Experimental results

As measured, Fe is found to have a density of 7.89 g/cm³.
As measured, NH4H2PO4 (printed as specific gravity) is found to have a density of 1.8 g/cm³.
Ca48Mg27Cu25 (amorphous) was studied experimentally, and its density equals 2.4 g/cm³.
Ag6Mo10O33 (P-1, X-ray density) was studied experimentally, and its density equals 5.26 g/cm³.
As measured, BaCo2(SeO3)3(H2O)3 (P63) is found to have a density of 4.272 g/cm³.
Mn (δ) was studied experimentally, and its density equals 6.28 g/cm³.
As measured, PbGa2S4 (orthorhombic) is found to have a density of 4.8 g/cm³.
As measured, Sn(PO3)2 (amorphous, 296 K) is found to have a density of 3.38 g/cm³.
As measured, MgSiO3 (Pbca, orthoenstatite, calculated from X-ray cell) is found to have a density of 3.204 g/cm³.
As measured, CsIO4 (orthorhombic, 288 K) is found to have a density of 4.259 g/cm³.
NH4Br (Pm-3m, CsCl type) was studied experimentally, and its density equals 2.43 g/cm³.
BiOBr (tetragonal) was studied experimentally, and its density equals 8.11 g/cm³.